Values from experiment

As measured, KClO4 (at 486 nm, orthorhombic, greatest principal value) is found to have a refractive index of 1.4812.
As measured, HIO3 (at 633 nm, α, along [100]) is found to have a refractive index of 1.986.
LuPO4 (at 589 nm, in the basal plane) was studied experimentally, and its refractive index equals 1.675.
As measured, LiNbO3 (R3c, at 633 nm, lithium niobate type, in the basal plane) is found to have a refractive index of 2.286.
BaTiSi3O9 (at 589 nm, benitoite, greatest principal value) was studied experimentally, and its refractive index equals 1.8.
As measured, LiAlSiO4 (at 589 nm, hexagonal, in the basal plane) is found to have a refractive index of 1.524.
As measured, Na3Sr(PO4)(CO3) (P21, at 589 nm, crawfordite, natural sample, about 0.81 Sr per formula, greatest principal value) is found to have a refractive index of 1.565.
Mn4Al2(CO3)(OH)12(H2O)3 (at 589 nm, charmarite-3T, in the basal plane) was studied experimentally, and its refractive index equals 1.587.
As measured, FeF2 (at 589 nm, along c) is found to have a refractive index of 1.528.
As measured, BeAl2O4 (at 589 nm, chrysoberyl, natural mineral, indices variable, middle principal value) is found to have a refractive index of 1.748.
NaAgS2O3(H2O) (at 589 nm, least principal value) was studied experimentally, and its refractive index equals 1.69.
As measured, Fe4(PO4)3(OH)3(H2O)12 (at 589 nm, cacoxenite, Tonopah natural mineral, in the basal plane) is found to have a refractive index of 1.585.